{"formula": "MgF2 (high-frequency electronic limit, n infinity, along c)", "source": "measured", "refractive index": 1.3851}
{"formula": "Fe2SiO4 (at 589 nm, fayalite, mean of principal indices)", "source": "measured", "refractive index": 1.88}
{"formula": "Na4Ge9O20 (at 589 nm, greatest principal value)", "source": "measured", "refractive index": 1.699}
{"formula": "CdSe (at 3390 nm, along c)", "source": "measured", "refractive index": 2.471}
{"formula": "MgCO3 (at 589 nm, magnesite, along c)", "source": "measured", "refractive index": 1.509}
{"formula": "Mg3Si4O10(OH)2 (Cc, at 589 nm, talc, middle principal value)", "source": "measured", "refractive index": 1.58}
{"formula": "Zn2AsO4(OH) (at 589 nm, middle principal value)", "source": "measured", "refractive index": 1.768}
{"formula": "CaHAsO4 (at 589 nm, weilite, middle principal value)", "source": "measured", "refractive index": 1.677}
{"formula": "NH4H2PO4 (green light, in the basal plane)", "source": "measured", "refractive index": 1.525}
{"formula": "CaSO4(H2O)2 (gypsum, orientation-averaged, visible, relative to air)", "source": "measured", "refractive index": 1.52}
{"formula": "Zn2SiO4 (Imma, at 589 nm, beta (modified spinel), greatest principal value)", "source": "measured", "refractive index": 1.77}
{"formula": "C (Fd-3m, at 124 nm, diamond)", "source": "measured", "refractive index": 3.453}
{"formula": "GaP (near band gap, long-wavelength side, 300 K)", "source": "measured", "refractive index": 3.3}
{"formula": "(CaO)2(Al2O3)(H2O)8 (at 589 nm, α2, along c)", "source": "measured", "refractive index": 1.505}
{"formula": "GdCl3(H2O)6 (at 589.3 nm, monoclinic, greatest principal value)", "source": "measured", "refractive index": 1.584}
{"formula": "Fe2AsO4SO4(OH)(H2O)5 (at 589 nm, sarmientite, least principal value)", "source": "measured", "refractive index": 1.628}
{"formula": "SiO2 (amorphous, high-purity fused silica)", "source": "measured", "refractive index": 1.458}
{"formula": "KAlSi3O8 (at 589 nm, feldspar, least principal value)", "source": "measured", "refractive index": 1.518}
{"formula": "Fe3(PO4)2(H2O)8 (at 589 nm, vivianite, fresh, unoxidised, middle principal value)", "source": "measured", "refractive index": 1.598}
{"formula": "Be3Al2Si6O18 (at 589 nm, beryl, natural emerald, Cr/V-bearing, in the basal plane)", "source": "measured", "refractive index": 1.576}
{"formula": "MgCs2(SO4)2(H2O)6 (at 589 nm, middle principal value, 298 K)", "source": "measured", "refractive index": 1.4858}
{"formula": "MoO3 (at 589 nm, parallel to b, least principal value)", "source": "measured", "refractive index": 1.88}
{"formula": "Ag (film, at 250 nm)", "source": "measured", "refractive index": 1.31}
{"formula": "NaAlSi3O8 (at 589 nm, analbite (high-temperature albite), crystals grown at refractory/glass reaction zone, greatest principal value)", "source": "measured", "refractive index": 1.534}